Reported measurements

Experiment gives TiB2 (hot hardness, 873 K) a not stated hardness of 14 GPa.